Experimental results

| compound | ferroelectric Curie temperature [°C], measured |
|---|---|
| Pb0.965Sr0.035(Sc0.5Nb0.5)0.08(Mg0.3333Nb0.6667)0.16(Ni0.3333Nb0.6667)0.26Zr0.135Ti0.365O3 (ceramic, perovskite) | 135 |
| K4Mn(CN)6(H2O)3 | -40 |
| CaBi4Ti4O15 (Cmc21, ceramic, Aurivillius) | 790 |
| K0.44Na0.52Li0.04Nb0.86Ta0.10Sb0.04O3 (ceramic, <100> textured) | 253 |
| Sr4La2Ti4Nb6O30 | -33 |
| BaTiO3 (perovskite, tetragonal to cubic transition) | 130 |
| K3Li2Nb5O15 (tungsten bronze, Nb-rich crystal, 53.5 mol% Nb2O5) | 436 |
| Ba4SrDyTi3V7O30 (ceramic, dielectric, at 100 kHz) | 355 |
| K0.5Na0.5NbO3 (ceramic) | 372 |
| Pb3MgTa2O9 (perovskite) | -90 |
| Ba0.6Bi0.2Na0.2TiO3 (ceramic, tetragonal perovskite) | 230 |
| SbO0.2S0.8I (SbSI type) | 65 |
| (K0.45Na0.55Nb0.96Sb0.04O3)0.965(Bi0.5Na0.5HfO3)0.035 (ceramic) | 242 |
| Pb5Ge2SiO11 (Czochralski-grown) | 60 |
| PbTi0.47Zr0.53O3 (ceramic) | 386 |
| Pr2Ti2O7 (ceramic, perovskite-layered, textured 87%, spark plasma sintered) | 1555 |